{"formula": "ZrO2 (P21/c, baddeleyite, greatest minus least index)", "source": "experimental", "birefringence": 0.07}